Reported measurements

Experiment gives Pu (approximate) a melting point of 913 K.
Experiments find that Na has a melting point of 371 K.
Experiments find that S has a melting point of 390 K.
Experiments find that Se (steel gray) has a melting point of 490 K.
Experiments find that Cd (hexagonal) has a melting point of 594 K.
Experiment gives BaMoO4 (I41/a, scheelite) a melting point of 1670 K.
Experiments find that Mg2SiO4 (forsterite, solid-liquid-vapour triple point, 5.2e-5 bar) has a melting point of 2160 K.
Experiment gives H2 (close-packed hexagonal) a melting point of 14 K.
Experiment gives CdCl2 a melting point of 837 K.
Experiment gives AgAlTe2 a melting point of 1000 K.
Experiment gives Tl5Te3 (In5Bi3 type, congruent, approximate) a melting point of 723 K.
Experiment gives N2F4 (solid) a melting point of 105 K.
Experiments find that TiC has a melting point of 3340 K.
Experiments find that MgNa2(PO3)4 (congruent) has a melting point of 1090 K.
Experiment gives MoF6 a melting point of 291 K.
Experiments find that ThO2 (cubic, most frequently reported value) has a melting point of 3570 K.